Ca10(AsO4)6F2 (P63/m, apatite) | measured | unit cell a = 9.63 Å, c = 6.99 Å
FeSe2 (orthorhombic) | measured | unit cell a = 4.8 Å, b = 5.73 Å, c = 3.58 Å
NdCl3(H2O)6 | measured | unit cell a = 9.72 Å, b = 6.6 Å
Cu5Ag11Pb76Sb71As25S224 (hayyanite) | measured | unit cell a = 8.19 Å, b = 43.05 Å, c = 28.63 Å
Ca4La3Ce3(SiO4)6(OH)2 (apatite, OH content disputed) | measured | unit cell a = 9.52 Å, c = 7.01 Å
Cs2Al(NO3)5 (P3121) | measured | unit cell a = 11.16 Å, c = 10.02 Å
U0.2Th0.8Al3 (hexagonal) | measured | unit cell a = 6.45 Å, c = 4.61 Å
GdVO3 (orthorhombic perovskite, Pbnm, 298 K) | measured | unit cell a = 5.34 Å, b = 5.62 Å, c = 7.63 Å
MoO2 (distorted rutile, rutile-type tetragonal cell of distorted structure) | measured | unit cell a = 4.86 Å, c = 2.79 Å
NaSbTe2 (cubic, quenched, metastable) | measured | unit cell a = 6.33 Å
CeNi2B2C (I4/mmm, 298 K) | measured | unit cell a = 3.65 Å
U(PO4)(OH)(H2O)2.5 (powder, vyacheslavite) | measured | unit cell a = 6.96 Å, b = 9.1 Å, c = 12.38 Å